Measured properties

- CdTiO3: band gap (experimental) 2.8 eV
- SrTiO3: band gap (experimental) 3.5 eV
- BiCuSO (approximate): band gap (experimental) 1.07 eV
- InAs (direct, 300 K): band gap (experimental) 0.35 eV
- Mg2SiO4 (forsterite): band gap (experimental) 8.8 eV
- ZnGa2Te4 (298 K): band gap (experimental) 1.35 eV
- Tl2O3: band gap (experimental) 1.4 eV
- Na3Sb (P63/mmc, α): band gap (experimental) 1.1 eV
- Bi2S3 (orthorhombic): band gap (experimental) 1.3 eV
- Cu2PbSiS4 (α, trigonal): band gap (experimental) 1.69 eV
- SnSe2 (P-3m1, CdI2 type (C6), indirect): band gap (experimental) 1.0 eV
- Co2.52Al0.18Fe0.3O4 (Fd-3m, film, spinel, p-type, nominal composition): band gap (experimental) 1.5 eV
- AlAs (indirect, X minimum): band gap (experimental) 2.2 eV
- In2O3(ZnO)3 (lamellar, wurtzite-type ZnO slabs interspersed with InO3 lamella): band gap (experimental) 2.6 eV
- GaAs (direct; n-type, n = 1-4e17 cm-3, optical absorption, 77 K): band gap (experimental) 1.51 eV
- AlN (P63mc, wurtzite, strain-free; free A-exciton energy plus exciton binding energy, 10 K): band gap (experimental) 6.09 eV
- Al0.48In0.52As (F-43m, zincblende, lattice matched to InP): band gap (experimental) 1.45 eV
- Cu2ZnGeS4: band gap (experimental) 2.28 eV
- In0.51Ga0.49P: band gap (experimental) 1.92 eV
- HfO2 (film, polycrystalline, mainly monoclinic with some tetragonal and orthorhombic, Hf:O 1:1.94 by RBS, XPS O 1s energy loss): band gap (experimental) 5.57 eV
- BiCrO3 (approximate value): band gap (experimental) 2.7 eV
- Al2O3 (film, MBD and ECR plasma oxidation film on AlGaN, XPS): band gap (experimental) 7.0 eV
- Hg3Se2Br2 (direct): band gap (experimental) 2.22 eV
- ZnO (film, sputtered film): band gap (experimental) 3.24 eV
- AlSb (F-43m, zincblende, 300 K): band gap (experimental) 1.58 eV
- InSb (direct, 300 K): band gap (experimental) 0.17 eV
- HgIn2Te4 (defect chalcopyrite, 298 K): band gap (experimental) 0.86 eV
- GaP (F-43m, zincblende, 300 K): band gap (experimental) 2.27 eV
- AgGaS2 (approximate): band gap (experimental) 2.7 eV
- BP (indirect): band gap (experimental) 2.1 eV
- CuCl (at the zone centre): band gap (experimental) 3.3 eV
- Rb2Sn2S8 (β, orthorhombic): band gap (experimental) 2.14 eV